Reported measurements

Li14Zn(GeO4)4 (polycrystal, LISICON, for Li, 523 to 673 K) | lab-measured | activation energy of ionic conduction 0.19 eV
PbCl2 (373 to 723 K) | lab-measured | activation energy of ionic conduction 0.48 eV
AgI (β, along c, 288 to 358 K) | lab-measured | activation energy of ionic conduction 0.61 eV
Na3Zr2Si2PO12 (for Na) | lab-measured | activation energy of ionic conduction 0.24 eV
Li2Si2O5 (amorphous, glass, dc conductivity, for Li) | lab-measured | activation energy of ionic conduction 0.66 eV
(CeO2)0.98(CaO)0.02 (Fm-3m, fluorite, extrinsic, from log(conductivity x T) vs 1/T, includes defect association, for O) | lab-measured | activation energy of ionic conduction 0.92 eV
SiO2 (quartz, extrinsic (mainly impurity ions), along c) | lab-measured | activation energy of ionic conduction 1.8 eV
Cu2HgI4 (powder, α, 340 to 353 K) | lab-measured | activation energy of ionic conduction 0.59 eV
Ce0.9Sm0.1O1.95 (for O) | lab-measured | activation energy of ionic conduction 0.61 eV
(La2O3)0.85(CaO)0.15 (for O) | lab-measured | activation energy of ionic conduction 0.88 eV
Cu2S (β, fit to sigma*T, copper vacancy density 3e18 to 8.4e19 cm-3, for Cu, 423 to 673 K) | lab-measured | activation energy of ionic conduction 0.24 eV
La0.8Sr0.2Ga0.8Mg0.2O3 (ceramic, low-temperature range, oxygen-deficient, O3-delta, for O) | lab-measured | activation energy of ionic conduction 1.1 eV
AgI (β, 398 to 417.6 K) | lab-measured | activation energy of ionic conduction 0.83 eV
(ZrO2)0.88(CaO)0.12 (Fm-3m, fluorite, extrinsic, from log(conductivity x T) vs 1/T, includes defect association, for O) | lab-measured | activation energy of ionic conduction 1.1 eV
Ce0.9Ca0.1O1.9 (fluorite, low temperature, average over 0.003-0.15 Ca, for O, 500 K) | lab-measured | activation energy of ionic conduction 0.93 eV
KCl (extrinsic, low-temperature range, 523 to 723 K) | lab-measured | activation energy of ionic conduction 0.99 eV
(ZrO2)0.905(Y2O3)0.095 (ceramic, for O) | lab-measured | activation energy of ionic conduction 1.1 eV
SrBi2Ta1.8W0.2O9 (ceramic, intrinsic region, for O, 573 to 973 K) | lab-measured | activation energy of ionic conduction 1.9 eV
LiAlCl4 (polycrystal, for Li, 298 to 419 K) | lab-measured | activation energy of ionic conduction 0.44 eV
KH2AsO4 (undoped, for H) | lab-measured | activation energy of ionic conduction 0.7 eV
LiPO3 (amorphous, glass, dc conductivity, for Li) | lab-measured | activation energy of ionic conduction 0.7 eV
KH2PO4 (for H) | lab-measured | activation energy of ionic conduction 0.55 eV
(ZrO2)0.92(Yb2O3)0.08 (ceramic, cubic stabilised zirconia, for O) | lab-measured | activation energy of ionic conduction 0.75 eV
LiNbO3 (Fe-doped, low hydrogen content, for Li) | lab-measured | activation energy of ionic conduction 1.4 eV
Li3.3PO3.9N0.17 (film, LiPON, PLD in 200 mTorr N2, for Li) | lab-measured | activation energy of ionic conduction 0.58 eV
Ag2SO3 (powder, pressed powder, 313 to 353 K) | lab-measured | activation energy of ionic conduction 0.8 eV
H3OUO2PO4(H2O)3 (ceramic, proton conduction, high-temperature phase, sintered disc, for H, 298 K) | lab-measured | activation energy of ionic conduction 0.34 eV
Zr0.9Ca0.1O1.9 (below 1200 °C, for O) | lab-measured | activation energy of ionic conduction 1.1 eV
H3OClO4 (P21/c, monoclinic, low-temperature phase, below 249 K, for H) | lab-measured | activation energy of ionic conduction 0.37 eV
Li3N (P6/mmm, for Li) | lab-measured | activation energy of ionic conduction 0.3 eV
Na2GeS3 (amorphous, glass, dc conductivity, for Na) | lab-measured | activation energy of ionic conduction 0.51 eV
Li6BaLa2Ta2O12 (film, garnet, PLD film on MgO (100), about 200 nm thick, for Li) | lab-measured | activation energy of ionic conduction 0.42 eV